Laboratory data

composition & method & density [g/cm³] \\
\hline
Mg2C (cubic) & experiment & 2.503 \\
Mg3Si2O5(OH)4 (lizardite) & experiment & 2.57 \\
Mn3Nd2(NO3)12(H2O)24 (R-3, 273 K) & experiment & 2.114 \\
Au (specific gravity, water at 0 C = 1) & experiment & 19.34 \\
UO3 (orthorhombic, printed as relative density) & experiment & 7.29 \\
CaAl2Si2O8 (anorthite) & experiment & 2.79 \\
NaClO3 (288 K) & experiment & 2.489 \\
CuFe(SO4)2(OH)(H2O)4 (guildite) & experiment & 2.695 \\
Tl3AsSe3 & experiment & 7.7 \\
FeCl2 (R-3m, lawrencite) & experiment & 3.162 \\
Fe2B (tetragonal) & experiment & 7.3 \\
Cu (Fm-3m, fcc) & experiment & 9 \\
La2PdGe6 (C2/m, La2AlGe6 type, X-ray density) & experiment & 7.09 \\
(Co(NH3)6)2(SO4)3(H2O)5 (monoclinic) & experiment & 1.795 \\
MoC (hcp) & experiment & 8.58 \\
B(NH3)F3 & experiment & 1.85 \\